Researchers measured CoS and found that its density is 5.95 g/cm³.
Researchers measured CdAl2Te4 (defect chalcopyrite (uncertain)) and found that its density is 5.1 g/cm³.
Researchers measured K3Yb(BO(OH)2)2(HPO4)2 (R-3, X-ray density) and found that its density is 2.942 g/cm³.
Researchers measured Ni3(AsO4)2(H2O)8 (annabergite) and found that its density is 3.07 g/cm³.